Measured properties

By experiment, one obtains for Ru (P63/mmc, hcp, adiabatic, 298 K) an elastic constant C33 of 624.2 GPa. Measurements on GaN (hexagonal) yield an elastic constant C33 of 379 GPa. Measurements on La1.86Sr0.14CuO4 (297 K) yield an elastic constant C33 of 204 GPa. By experiment, one obtains for Mg (P63/mmc, hcp, 160 K) an elastic constant C33 of 64.55 GPa. By experiment, one obtains for BaTiO3 (tetragonal, constant electric field, 298 K) an elastic constant C33 of 165 GPa. Measurements on NH4H2PO4 (tetragonal) yield an elastic constant C33 of 32.8 GPa. By experiment, one obtains for Bi (80 K) an elastic constant C33 of 40.6 GPa. By experiment, one obtains for Mg0.8Fe0.2SiO3 (orthorhombic) an elastic constant C33 of 210.4 GPa. Measurements on ZnO (zincite, 293 K) yield an elastic constant C33 of 221 GPa. By experiment, one obtains for PbTiO3 an elastic constant C33 of 70 GPa. By experiment, one obtains for SiC (P63mc, 6H, 70 to 300 K) an elastic constant C33 of 564 GPa. By experiment, one obtains for H2 (solid, deuterium (D2), 4.2 K) an elastic constant C33 of 1.02 GPa. By experiment, one obtains for Zn (295 K) an elastic constant C33 of 63.47 GPa. Measurements on U yield an elastic constant C33 of 267 GPa. By experiment, one obtains for Al2O3 (R-3c, α (sapphire)) an elastic constant C33 of 502 GPa. Measurements on MgSiO3 (perovskite) yield an elastic constant C33 of 456 GPa.